Energy gap
- GeRh: 0 eV
- Ge10Lu5Rh4: 0 eV
- RhSe2: 0.6 eV
- Rh3Te4: 0 eV